As measured, Mg3Fe(CO3)0.5(OH)8(H2O)2.5 (pyroaurite, 298 K) is found to have a formation enthalpy of -4415.1 kJ/mol.

NaH2PO4 (298 K) was studied experimentally, and its formation enthalpy equals -1545 kJ/mol.

CaAl2Si2O8(H2O)2 (298 K) was studied experimentally, and its formation enthalpy equals -4858.5 kJ/mol.

PbS was studied experimentally, and its formation enthalpy equals -94.1 kJ/mol.

HgO (298 K) was studied experimentally, and its formation enthalpy equals -90.37 kJ/mol.

As measured, EuF3 (orthorhombic, 298 K) is found to have a formation enthalpy of -1619.2 kJ/mol.

As measured, WCl4 (NbCl4 type) is found to have a formation enthalpy of -469 kJ/mol.

Tl2O (anti-CdCl2 type) was studied experimentally, and its formation enthalpy equals -179 kJ/mol.